In the laboratory, W (Pm-3n, β (A15), unstable phase) shows a unit cell of a = 5.04 Å.